| composition | saturation moment per atom [μB], lab-measured |
|---|---|
| YFe11Ti (I4/mmm, ThMn12 type, 293 K) | 1.28 |
| Pr2Co7B3 (P6/mmm) | 0.608 |
| La0.75Ca0.25MnO3 (orthorhombic) | 0.626 |
| Dy3Fe27.4Cr1.6 (C2/m, powder, 4.2 K) | 0.706 |
| SmCo4B (P6/mmm) | 0.5 |
| Mn2VAl (Fm-3m, L2_1 Heusler) | 0.5 |
| MgMn2O4 (approximate, 4.2 K) | 0.029 |
| Ho3Fe5O12 (0 K) | 0.76 |